Experiments find that Co (atomization enthalpy at 298 K, 298 K) has a cohesive energy of 428.4 kJ/mol.
Experiment gives Ac (enthalpy of atomisation at 298.15 K, 298.15 K) a cohesive energy of 406 kJ/mol.